In the laboratory, Ru (298 K) shows a density of 12.36 g/cm³.
In the laboratory, Pb(SCN)2 (298 K) shows a density of 3.82 g/cm³.
In the laboratory, Mo2B (I4/mcm, CuAl2 type) shows a density of 9.3 g/cm³.
According to lab measurements, Er3Al5O12 (Ia-3d, garnet) has a density of 6.4 g/cm³.
In the laboratory, AgCuSe (orthorhombic, 293 K) shows a density of 7.885 g/cm³.
In the laboratory, K2Pd(CN)6 (hexagonal) shows a density of 1.78 g/cm³.
In the laboratory, CaMgSiO4 (monticellite) shows a density of 3.05 g/cm³.
According to lab measurements, Mo2Ti2AlC3 (ceramic, 99% dense) has a density of 6.15 g/cm³.
In the laboratory, Be3Al2Si6O18 (beryl, hexagonal, 298 K) shows a density of 2.64 g/cm³.
According to lab measurements, NaIO3 (290.65 K) has a density of 4.277 g/cm³.
In the laboratory, K2MnCl4(H2O)2 (tetragonal) shows a density of 2.221 g/cm³.
In the laboratory, Al(PO3)3 (cubic, calculated from lattice parameter) shows a density of 2.73 g/cm³.
In the laboratory, UPt3 (P63/mmc, hexagonal) shows a density of 19.4 g/cm³.
In the laboratory, NpN (Fm-3m, B1) shows a density of 14.2 g/cm³.
In the laboratory, Sr2AlF5CO3 (stenonite, monoclinic) shows a density of 3.86 g/cm³.
In the laboratory, Cu2(AsO4)(OH) (olivenite) shows a density of 4.2 g/cm³.
According to lab measurements, Cu (99.9+ purity) has a density of 8.9 g/cm³.
According to lab measurements, AmF4 (C2/c) has a density of 7.12 g/cm³.
In the laboratory, HoN (cubic, theoretical) shows a density of 10.26 g/cm³.
According to lab measurements, Er2Ge2O7 (α) has a density of 6.99 g/cm³.
According to lab measurements, TiO2 (I41/amd, anatase) has a density of 3.79 g/cm³.
According to lab measurements, Ta (polycrystal, machined from rod) has a density of 16.67 g/cm³.
In the laboratory, Cu3(AsO4)2 (P21, lammerite, calculated from X-ray cell) shows a density of 5.264 g/cm³.
According to lab measurements, InSb (300 K) has a density of 5.77 g/cm³.